Laboratory data

composition	bulk modulus (measured) [GPa]
Ti2AlN (MAX phase, hexagonal)	169
Kr (Fm-3m, fcc, low temperature)	3.6
S	14.5
CsBr (from single-crystal elastic constants, 77 K)	17.9